Bi2S2.91Cl0.09 (polycrystal, 2.2e+19 carriers per cm³, orthorhombic, n-type, textured, perpendicular to pressing direction, 298 K) | experimental | Seebeck coefficient -114 μV/K
Na (300 K) | experimental | Seebeck coefficient -6.3 μV/K